Reported measurements

composition, source, optical gap [eV]
"LaAlO3 (film, 10 A film deposited by molecular beam)", lab-measured, 5.6
"NiO (film, 80 nm thick film)", lab-measured, 4.2
"Ti2O3 (R-3c, corundum, low-temperature semiconducting state)", lab-measured, 0.2
"ZnO (film, Nb-doped, direct, sputtered at 500 C, optical transmittance)", lab-measured, 3.29
"SnO2 (film, 7.3e+20 carriers per cm³, not purposely doped, high carrier density, hydrolysis-deposited)", lab-measured, 4.6
YMn2O5, lab-measured, 1.21
"ZnO (film, spray pyrolysis film, optical transmission)", lab-measured, 3.28
"LiNbO3 (powder, direct allowed Tauc fit, UV-Visible Tauc plot)", lab-measured, 3.81
"CdSe (film, electrodeposited, photocurrent spectroscopy)", lab-measured, 1.8
"SiH0.26 (amorphous, Tauc plot)", lab-measured, 1.82
"C (amorphous, film, diamond-like carbon, filtered arc, 100 V negative bias, on Si(100))", lab-measured, 2.1
"ZnO (P63mc, film, wurtzite, direct, doped 3 at.% Ta, sputtered at 500 C, optical absorption)", lab-measured, 3.37